Values from experiment

Task: give the experimental result for CoUC2 (P4/nmm).
Answer: unit cell a = 3.497 Å, c = 7.313 Å

Q: What unit cell has been measured for SrAl3(PO4)2(OH)5(H2O) (R-3m, goyazite)?
A: a = 6.97 Å, c = 16.51 Å.